Reported measurements

compound, source, activation energy of diffusion [kJ/mol]
"Zr (Zr containing 0.005-1% Hf, relaxation peak at about 1 Hz, for O, 695 K)", measured, 201
"Si (amorphous, apparent diffusion coefficient, trap-affected, approximate, for H)", measured, 140
"V (chemical diffusion, dilute solute, for C, 333 to 2098 K)", measured, 116.4
"Al2O3 (polycrystal, corundum, for O)", measured, 460
"Fe (γ, for Mo, 1323 to 1633 K)", measured, 240
"Zn (P63/mmc, hcp, self-diffusion, for Zn, in the basal plane)", measured, 96.4
"Zn (for Zn, in the basal plane)", measured, 101.7
"Co60Fe15V25 (polycrystal, for Co, 1277 to 1570 K)", measured, 313
"Li (for Au, 320 to 420 K)", measured, 46.1
"Be (polycrystal, for Al, 1068 to 1356 K)", measured, 168.3
Ag (for In), measured, 170
"Al (for Cd, 714 to 907 K)", measured, 124.3
"Th (polycrystal, α, for Ni)", measured, 77.9
V (for O), measured, 121.42
"Fe (α, approximate value, for Fe)", measured, 239
"Cd (for In, along c, 433 to 573 K)", measured, 73
"Fe (Im-3m, α, average of literature values, for N)", measured, 76.8
"Fe (α, for Fe)", measured, 280
"Cd (P63/mmc, for Cd, along c, 420 to 587 K)", measured, 77.9
"W (Im-3m, bcc, for W)", measured, 586
"Cu0.84Zn0.16 (α, chemical interdiffusion coefficient, for Zn)", measured, 159.1
"NaAlSi3O8 (albite, 86Sr tracer, Ab98, in air, for Sr, along perpendicular to (001), 843 to 1353 K)", measured, 272
"Cr0.84Fe0.16 (for Fe, 1313 to 1673 K)", measured, 343
"Zr (for C, 1373 to 1873 K)", measured, 143.2